When TiF4 (298 K) is measured, the formation enthalpy is -1650 kJ/mol.

When Lu2(SeO3)3(H2O)8 (amorphous, amorphous precipitate, 298 K) is measured, the formation enthalpy is -5176 kJ/mol.